Laboratory data

formula & method & resistivity [μΩ cm] \\
\hline
Ni0.70Co0.30 (demagnetized state, 298 K) & experiment & 26 \\
Pt0.779Rh0.221 (nominal 13 wt% Rh) & experiment & 20 \\
NbSi2 (film, depends strongly on preparation) & experiment & 100 \\
K (293 K) & experiment & 7.7 \\